composition, source, activation energy of diffusion [eV]
"InP (low-concentration part of profile, for Cu)", measured, 0.69
"Si (intrinsic, for Si, 1373 to 1573 K)", measured, 5.1